{"formula": "Ni (Fm-3m, fcc)", "source": "measured", "heat of fusion [kJ/mol]": 17.74}
{"formula": "Na2Si2O5", "source": "measured", "heat of fusion [kJ/mol]": 37.7}
{"formula": "Tl4GeS4", "source": "measured", "heat of fusion [kJ/mol]": 15.9}
{"formula": "Kr (Fm-3m, fcc)", "source": "measured", "heat of fusion [kJ/mol]": 1.6}
{"formula": "Hg (R-3m, α-Hg)", "source": "measured", "heat of fusion [kJ/mol]": 2.2953}
{"formula": "H3PO2", "source": "measured", "heat of fusion [kJ/mol]": 9.76}
{"formula": "HF (Cmcm, orthorhombic)", "source": "measured", "heat of fusion [kJ/mol]": 3.928}
{"formula": "Mn", "source": "measured", "heat of fusion [kJ/mol]": 13.2}
{"formula": "Li (in contact with garnet LLZNO)", "source": "measured", "heat of fusion [kJ/mol]": 3}
{"formula": "SO2", "source": "measured", "heat of fusion [kJ/mol]": 7.5}
{"formula": "Zn", "source": "measured", "heat of fusion [kJ/mol]": 6.675}
{"formula": "SbCl3 (orthorhombic)", "source": "measured", "heat of fusion [kJ/mol]": 13}
{"formula": "Cl2 (solid)", "source": "measured", "heat of fusion [kJ/mol]": 6.444}
{"formula": "V2O5", "source": "measured", "heat of fusion [kJ/mol]": 64.517}
{"formula": "Ca", "source": "measured", "heat of fusion [kJ/mol]": 9.1}
{"formula": "Ne (ccp)", "source": "measured", "heat of fusion [kJ/mol]": 0.34}
{"formula": "MgBr2", "source": "measured", "heat of fusion [kJ/mol]": 37}
{"formula": "La", "source": "measured", "heat of fusion [kJ/mol]": 6.276}
{"formula": "Re2O7", "source": "measured", "heat of fusion [kJ/mol]": 66.2}
{"formula": "Cu2S", "source": "measured", "heat of fusion [kJ/mol]": 8.997}
{"formula": "P4O10 (α)", "source": "measured", "heat of fusion [kJ/mol]": 71.46}
{"formula": "CdSe (given as heat of crystallization)", "source": "measured", "heat of fusion [kJ/mol]": 45}
{"formula": "Er", "source": "measured", "heat of fusion [kJ/mol]": 19.95}
{"formula": "CaI2 (P-3m1)", "source": "measured", "heat of fusion [kJ/mol]": 41.84}